Reported measurements

- BaCd11 (I41/amd, BaCd11 type): unit cell (measured) a = 12.02 Å, c = 7.74 Å
- B5H9 (I4mm, tetragonal, 158 K): unit cell (measured) a = 7.16 Å, c = 5.38 Å
- CaMgUO2(CO3)3(H2O)12 (swartzite): unit cell (measured) a = 11.08 Å, b = 14.634 Å, c = 6.439 Å
- KNbO3 (orthorhombic, 298 K): unit cell (measured) a = 5.697 Å, b = 3.971 Å
- (NH3OH)Br (solid, monoclinic): unit cell (measured) a = 7.29 Å, b = 6.13 Å, c = 8.04 Å
- Ni3Al (Pm-3m, L12): unit cell (measured) a = 3.57 Å
- EuAl1.2HoSi2.8O1.2N5.8 (hexagonal): unit cell (measured) a = 6.069 Å, c = 9.85 Å
- HoNiSn (TiNiSi type): unit cell (measured) a = 7.063 Å, b = 4.438 Å, c = 7.64 Å
- Cu (cubic): unit cell (measured) a = 3.615 Å
- Sc(OH)3 (Im-3, cubic): unit cell (measured) a = 7.882 Å
- IrSb2: unit cell (measured) a = 6.595 Å, b = 6.549 Å, c = 6.695 Å
- PuNi2 (Fd-3m, Cu2Mg type, in Pu-Ni-C alloys, little carbon solubility): unit cell (measured) a = 7.14 Å
- La9.33Si6O26 (P63/m, apatite): unit cell (measured) a = 9.719 Å, c = 7.183 Å
- Cu7.17SiSe5.17I0.83 (cubic): unit cell (measured) a = 10.346 Å
- TbI3 (orthorhombic): unit cell (measured) a = 4.161 Å, b = 13.978 Å, c = 9.999 Å
- CoSn1.5Te1.5 (trigonal): unit cell (measured) a = 12.909 Å
- K2CrO4 (tarapacaite): unit cell (measured) a = 5.93 Å, b = 10.42 Å, c = 7.63 Å
- Ru2MnSi (Fm-3m, L21, 298 K): unit cell (measured) a = 5.887 Å
- GdMnSi (P4/nmm, PbFCl type): unit cell (measured) a = 4.009 Å, c = 7.183 Å
- PuB7O11(OH)(H2O)2I: unit cell (measured) a = 8.11 Å, b = 17.06 Å, c = 9.792 Å
- Hf2GaSb3 (tetragonal): unit cell (measured) a = 3.898 Å, c = 8.627 Å
- ZnAgPO4 (beryllonite type): unit cell (measured) a = 8.762 Å, b = 8.125 Å, c = 15.46 Å
- DyFeO3 (orthorhombic): unit cell (measured) a = 5.302 Å, b = 5.598 Å, c = 7.623 Å
- Nb4Ga5: unit cell (measured) a = 8.38 Å, c = 17.08 Å